Experimental results

compound, source, heat of fusion [kJ/mol]
FeBr2, measured, 43
MoO3 (orthorhombic), measured, 52.52
MnCl2 (CdCl2 type), measured, 38
PbSe, measured, 49